- Mo (bcc, 300 K): thermal conductivity (lab-measured) 138 W/(m K)
- Al2O3 (R-3c, sapphire, along c, 1273 K): thermal conductivity (lab-measured) 7.9 W/(m K)
- Al2O3 (α, approximate): thermal conductivity (lab-measured) 40 W/(m K)
- Ag (approximate, nearly constant over range, 113 to 373 K): thermal conductivity (lab-measured) 418 W/(m K)
- Al2O3 (ceramic, 99.5% purity, 296 K): thermal conductivity (lab-measured) 36 W/(m K)
- FeSi (293 K): thermal conductivity (lab-measured) 14.36 W/(m K)
- Mg (99.9% pure, 373 K): thermal conductivity (lab-measured) 168 W/(m K)
- Fe (173 K): thermal conductivity (lab-measured) 87 W/(m K)
- Ni (173 K): thermal conductivity (lab-measured) 104 W/(m K)
- P (white, 298 K): thermal conductivity (lab-measured) 0.23617 W/(m K)
- Mo (bcc, 273 to 373 K): thermal conductivity (lab-measured) 137 W/(m K)
- Ag (solid metal): thermal conductivity (lab-measured) 425 W/(m K)
- Al2O3 (thermally grown oxide, 1400 K): thermal conductivity (lab-measured) 5.8 W/(m K)
- Au0.703Cu0.297 (composition converted from wt%, 273 K): thermal conductivity (lab-measured) 55.6 W/(m K)
- Bi2S3 (polycrystal, lattice part, doped with 0.75 wt% HfCl4, Hf-rich nanoprecipitates and some pores, 673 K): thermal conductivity (lab-measured) 0.57 W/(m K)
- Al2O3 (R-3c, sapphire, along c, 366.5 K): thermal conductivity (lab-measured) 27.7 W/(m K)